{"formula": "SrF2 (Fm-3m, fluorite, 298 K)", "source": "measured", "static permittivity": 6.5}
{"formula": "LiIO3 (along c)", "source": "measured", "static permittivity": 6.6}
{"formula": "Sn (Fd-3m, α, doping dependent, 298 K)", "source": "measured", "static permittivity": 24}
{"formula": "Pb0.86La0.14(Zr0.65Ti0.35)0.965O3 (ceramic, PLZT 14/65/35)", "source": "measured", "static permittivity": 1450}